Measured properties

## VC (Fm-3m, B1)
Lab-measured results
unit cell: a = 4.17 Å

## TiCoGe (P-62m, Fe2P type)
Lab-measured results
unit cell: a = 6.22 Å, c = 3.73 Å

## Ba2GeS4 (orthorhombic)
Lab-measured results
unit cell: b = 6.89 Å

## (Mg0.91Fe0.09)2SiO4 (Fd-3m, powder, ringwoodite, 298 K)
Lab-measured results
unit cell: a = 8.08 Å